Laboratory data

- UMnAl (P63/mmc, MgZn2 type): unit cell (measured) a = 5.25 Å, c = 8.41 Å
- NaAl3Si3O10(OH)2 (paragonite 1M): unit cell (measured) a = 5.14 Å, b = 8.89 Å, c = 9.74 Å
- Sn1.03S (film, herzenbergite, orthorhombic, Pbnm setting; film heated at 400 C, Sn/S by EDX): unit cell (measured) a = 4.32 Å, b = 11.22 Å, c = 3.99 Å
- YbBa2Cu3O7 (ceramic, orthorhombic YBa2Cu3O7 type): unit cell (measured) a = 3.81 Å, b = 3.88 Å, c = 11.64 Å
- Ce2Fe23B3 (I-43d, 298 K): unit cell (measured) a = 14.14 Å
- SrLi0.5Os0.5O3 (perovskite, pseudocubic subcell, cube root of volume per formula unit): unit cell (measured) a = 3.93 Å
- GaPr2 (Co2Si type): unit cell (measured) a = 6.69 Å, b = 5.19 Å, c = 9.71 Å
- KAgF3 (GdFeO3 type): unit cell (measured) a = 6.27 Å, c = 8.3 Å